## Al (sublimation enthalpy at 298 K, 298 K)
Measured results
cohesive energy: 77.5 kcal/mol

## Eu (Im-3m, bcc, atomization enthalpy at 298 K, 298 K)
Measured results
cohesive energy: 43 kcal/mol

## Nb (heat of atomization at 298 K, 298 K)
Measured results
cohesive energy: 173 kcal/mol

## Re (heat of sublimation at 298 K, from vapour pressures, 298 K)
Measured results
cohesive energy: 186.1 kcal/mol

## Ir (enthalpy of atomisation at 298 K, 298 K)
Measured results
cohesive energy: 160 kcal/mol

## S (enthalpy of atomisation at 298 K, 298 K)
Measured results
cohesive energy: 65.65 kcal/mol

## Y (P63/mmc, hcp, latent heat of sublimation)
Measured results
cohesive energy: 103 kcal/mol

## Mg (standard sublimation enthalpy)
Measured results
cohesive energy: 33.6 kcal/mol